As measured, Li3N (approximate value, optical measurements) is found to have an optical gap of 2.2 eV.
As measured, GaSb (300 K) is found to have an optical gap of 0.7 eV.
CdO was studied experimentally, and its optical gap equals 2.5 eV.
CuI was studied experimentally, and its optical gap equals 3.1 eV.
Zn0.78Mg0.22O (film, 86 nm thick film, Tauc plot) was studied experimentally, and its optical gap equals 3.64 eV.
As measured, SiO0.441 (amorphous, film, hydrogenated, boron-doped, O/Si ratio from XPS, Tauc plot) is found to have an optical gap of 2.1 eV.
As measured, TiO2 (film, Tauc-Lorentz gap, semi-amorphous, as deposited at room temperature, spectroscopic ellipsometry, 298 K) is found to have an optical gap of 3.31 eV.
As measured, ZnO (film, Al-doped, 1:21 ALD supercycle, thermal ALD, degenerate, Burstein-Moss shifted, Tauc plot) is found to have an optical gap of 3.4 eV.
As measured, Ga2O3 (monoclinic, absorption edge, E parallel to c, polarized optical transmission, along c) is found to have an optical gap of 4.59 eV.
ReSi2 (optical reflectivity, 298 K) was studied experimentally, and its optical gap equals 0.2 eV.
As measured, Sb2S3 (absorption cutoff at 0.74 micron, optical absorption) is found to have an optical gap of 1.66 eV.
Ge0.07GaN (P63mc, film, 5.5e+19 carriers per cm³, wurtzite, direct, n-type, sputtered at 150 W, nominal composition, UV-Vis absorption, 298 K) was studied experimentally, and its optical gap equals 2.96 eV.
TiO2 (film, undoped, ALD-grown) was studied experimentally, and its optical gap equals 3.2 eV.
Sn3O4 (powder, nanosheet powder, 27 nm crystallites, diffuse reflectance spectroscopy) was studied experimentally, and its optical gap equals 2.94 eV.
As measured, Si (amorphous, cubic-root plot extrapolation, optical absorption) is found to have an optical gap of 1.35 eV.
As measured, WO3 (amorphous, film, anodic film, photocurrent spectroscopy) is found to have an optical gap of 3.05 eV.